compound, source, Curie temperature [K]
"MgFe2O4 (Fd-3m, spinel)", experimental, 719
Gd, experimental, 290
Sr2CrWO6 (B-site ordered perovskite), experimental, 453
Fe5GeTe2, experimental, 310
"Fe3Si (film, α', ion-synthesized layer in Fe-implanted Si, crystallized by annealing at 600 K)", experimental, 800
Ti7Fe4Ru18B8, experimental, 220
"Sr0.9Gd0.1Fe10Al2O19 (P63/mmc, M-type hexaferrite)", experimental, 617
Ni50Mn28.5Ga21.5, experimental, 375